{"formula": "SiC (3C, acceptor, for B)", "source": "lab-measured", "defect level above the valence band [eV]": 0.73}